Reported measurements

Experiments find that NH4H2PO4 (I-42d, tetragonal) has a unit cell of a = 7.494 Å.

Experiments find that Ba(Ni0.5U0.5)O3 (Fm-3m, (NH4)3FeF6 type) has a unit cell of a = 8.336 Å.

Experiment gives ScAlMnO4 (R-3m, (1,1)-type) a unit cell of a = 3.26 Å, c = 25.98 Å.

Experiment gives NaNbO3 (phase III', orthorhombic, 773 K) a unit cell of a = 7.861 Å, b = 7.856 Å, c = 7.861 Å.

Experiment gives Ca0.1Sr0.6Ba0.3Fe11.9La0.1O19 (P63/mmc, ceramic, magnetoplumbite) a unit cell of a = 5.817 Å, c = 22.782 Å.

Experiments find that BaTiO3 (Pm-3m, ceramic, cubic perovskite) has a unit cell of a = 4.006 Å.

Experiment gives ZrFe2 (Fd-3m, MgCu2 type) a unit cell of a = 7.056 Å.

Experiments find that CuNd3SiS7 (hexagonal) has a unit cell of c = 5.725 Å.

Experiments find that Ba(In0.5U0.5)O2.75 (Fm-3m, (NH4)3FeF6 structure (ordered perovskite)) has a unit cell of a = 8.551 Å.

Experiment gives Ca2SiO4 (α'L, high-temperature polymorph) a unit cell of a = 11.35 Å, c = 6.76 Å.

Experiments find that PdZn (P4/mmm, β, L1_0) has a unit cell of a = 4.1 Å, c = 3.346 Å.

Experiments find that Mn1.98Cr0.02O3 (cubic high-temperature modification, 298 K) has a unit cell of a = 9.412 Å.

Experiment gives BiAlO3 (R3c, trigonal) a unit cell of a = 5.375 Å, c = 13.393 Å.

Experiments find that Cu26Ta2Ge5.5S32 (cubic, as-prepared, nominal composition) has a unit cell of a = 10.643 Å.

Experiment gives Sr2Fe0.92V0.08MoO6 (I4/m, powder, tetragonal double perovskite, 300 K) a unit cell of a = 5.572 Å, c = 7.894 Å.

Experiment gives Cd(OH)2 (P-3m1, C6) a unit cell of a = 3.495 Å, c = 4.711 Å.

Experiments find that Ca2SiO4 (α'_H, stabilized with P2O5, 1473 K) has a unit cell of a = 9.49 Å, b = 5.59 Å, c = 6.85 Å.

Experiments find that Tl1.1Ba2Ca0.9Cu2.1O7.1 (P4/mmm, tetragonal Tl-1212) has a unit cell of a = 3.851 Å, c = 12.728 Å.

Experiments find that Ca3Co4O9 (film, CdI2-type CoO2 sublattice of misfit-layered crystal) has a unit cell of b = 2.82 Å.

Experiment gives KCaAl3Si3O12(H2O)5 (willhendersonite, triclinic cell, Mayen sample) a unit cell of b = 9.23 Å.

Experiments find that (NH4)2GeF6 (P-3m1, trigonal, I1_13 type) has a unit cell of a = 5.85 Å, c = 4.78 Å.

Experiments find that PbAs2S4 (skleroklas, true monoclinic supercell) has a unit cell of c = 46.1 Å.

Experiment gives SmAu0.5Ga3.5 (I4/mmm, BaAl4 type) a unit cell of a = 4.28 Å, c = 10.009 Å.

Experiment gives Cs2KFe(CN)6 (P21/n setting, 85 K) a unit cell of a = 11.041 Å, b = 8.146 Å, c = 7.596 Å.